composition	bond length (measured) [Å]
RbCl (for Rb-Cl)	3.286
Ba (Im-3m, bcc, for Ba-Ba, 298 K)	4.347
RhBi (NiAs type, for Rh-Bi)	2.76
KH2PO4 (I-42d, shorter of two K-O distances, for K-O)	2.828
Rb2O (for Rb-O)	2.919
Np (γ, bcc, for Np-Np, 873 K)	3.05
Cu16Mg6Si7 (Fm-3m, Th6Mn23 type, for Mg-Si)	3.02
Ca (Fm-3m, fcc (A1), for Ca-Ca, 298 K)	3.951
CsReCl4 (shortest of three Re-Cl bond types in Re3Cl12 cluster, for Re-Cl)	2.36
Cs3Nb2Cl9 (Cs3Cr2Cl9 type, metal-metal distance within Nb2X9 dimer, for Nb-Nb)	2.7
La0.7Ca0.15Sr0.15Mn0.925Ga0.075O3 (R-3c, polycrystal, rhombohedral perovskite, for Mn-O, 298 K)	1.957
Cd4PAsBr3 (Pa-3, Cd(1) site, for Cd-Br)	2.76
NiTe (NiAs type, for Ni-Te)	2.65
Ni5SnB2O10 (Pnma, B(2) site, one of three distances, for B-O)	1.43
BaO2 (for O-O)	1.49
Gd5(BO3.66F0.34)3F (P63/m, apatite type, shortest B-O bond (B-O2), O/F ratio assigned by charge balance, for B-O, 293 K)	1.41